Task: give the experimental result for Sn (for Sn).
Answer: diffusion prefactor D0 9 cm²/s

Task: give the experimental result for Al0.9337Mg0.0663 (polycrystal, for Zn, 688 to 848 K).
Answer: diffusion prefactor D0 0.5 cm²/s

Q: What diffusion prefactor D0 has been measured for Se (P3121, grey, hexagonal, for Se, along c, 425 to 488 K)?
A: 0.22 cm²/s.

Q: What diffusion prefactor D0 has been measured for Cu (fcc, for Au)?
A: 0.69 cm²/s.

Task: give the experimental result for Fe (lattice diffusion, T >= 325 K, for H).
Answer: diffusion prefactor D0 0.0021 cm²/s

Q: What diffusion prefactor D0 has been measured for GaAs (film, acceptor Si, delta-doped layer on (111)A, SiN-capped anneal, for Si, along [111], 1023 to 1223 K)?
A: 0.0114 cm²/s.

Task: give the experimental result for Si (apparent diffusivity, dissociative mechanism, for Au).
Answer: diffusion prefactor D0 11500 cm²/s

Q: What diffusion prefactor D0 has been measured for Al0.508Ni0.492 (polycrystal, for Ni, 1273 to 1623 K)?
A: 0.23 cm²/s.

Task: give the experimental result for Si (doubly negative vacancy term, scales (n/ni)^2, for P).
Answer: diffusion prefactor D0 44.2 cm²/s

Q: What diffusion prefactor D0 has been measured for Bi2O3 (for Bi, 873 to 973 K)?
A: 4.29e-06 cm²/s.

Task: give the experimental result for Mg2SiO4 (olivine, M1 site, for Mg, 1573 to 1673 K).
Answer: diffusion prefactor D0 1500 cm²/s

Q: What diffusion prefactor D0 has been measured for Si (neutral-defect term of the doping-dependent diffusivity, for P)?
A: 3.85 cm²/s.

Q: What diffusion prefactor D0 has been measured for Si (interstitial Au, from model analysis of profiles, for Au, 973 to 1573 K)?
A: 0.000244 cm²/s.

Q: What diffusion prefactor D0 has been measured for Ti (Im-3m, β, above about 1200 C, for V)?
A: 3.4 cm²/s.

Task: give the experimental result for InSb (for Cu, 413 to 783 K).
Answer: diffusion prefactor D0 3e-05 cm²/s

Q: What diffusion prefactor D0 has been measured for Ag (fcc, for Ag)?
A: 0.34 cm²/s.

Task: give the experimental result for Mo (vacuum anneal, for Co, 2123 to 2623 K).
Answer: diffusion prefactor D0 18 cm²/s

Q: What diffusion prefactor D0 has been measured for Zr (P63/mmc, α, above 923 K, for Co, in the basal plane)?
A: 37 cm²/s.

Q: What diffusion prefactor D0 has been measured for Ta (for H, 273 to 673 K)?
A: 0.00044 cm²/s.

Task: give the experimental result for Fe0.9Pd0.1 (polycrystal, for Pd, 1373 to 1523 K).
Answer: diffusion prefactor D0 0.7 cm²/s

Task: give the experimental result for Ti0.73Mo0.27 (beta, for O).
Answer: diffusion prefactor D0 5800 cm²/s

Task: give the experimental result for Fe0.99999Bi0.00001 (for Fe, 1023 to 1163 K).
Answer: diffusion prefactor D0 13.97 cm²/s

Task: give the experimental result for GaAs (implanted Mg, for Mg).
Answer: diffusion prefactor D0 0.00044 cm²/s

Task: give the experimental result for Al (for Cd, 714 to 907 K).
Answer: diffusion prefactor D0 1 cm²/s